The band gap is 1.8 eV for Cs2TiBr6 and 3.8 eV for La2Ti2O7.